Measured properties

- Sc2FeRu2.04Ir2.96B2: Curie temperature (measured) 85 K
- Gd (film, approximate; (0001) film 80 nm thick on W, inflection point on cooling): Curie temperature (measured) 292 K
- Gd2Fe17: Curie temperature (measured) 459 K
- GdAg0.3In0.7: Curie temperature (measured) 116 K
- Co2MnSi (Heusler): Curie temperature (measured) 985 K
- Y2Co7: Curie temperature (measured) 639 K
- NH4NiF3 (6H): Curie temperature (measured) 150 K
- ZrZn2: Curie temperature (measured) 28.5 K
- PrB4 (P4/mbm, UB4 type, grown from Al flux): Curie temperature (measured) 24.2 K
- La0.60Gd0.05Sr0.35MnO3: Curie temperature (measured) 320 K
- MnCr2O4 (spinel): Curie temperature (measured) 51 K
- NdCo12B6 (R-3m): Curie temperature (measured) 159 K
- Fe61.0V39.0 (approximate): Curie temperature (measured) 210 K
- HgCr2Se4: Curie temperature (measured) 110 K
- TlCrSe2 (powder): Curie temperature (measured) 140 K
- Lu3Fe5O12 (Ia-3d, garnet, ferrimagnetic Neel temperature): Curie temperature (measured) 549 K